Values from experiment

compound, source, thermal conductivity [W/(m K)]
Gd3Ga5O12 (undoped), measured, 8
Sn (473 K), measured, 60
"H2 (solid, para with 0.5% ortho, 6 K)", measured, 30
"TiO2 (in the basal plane, 317 K)", measured, 8.79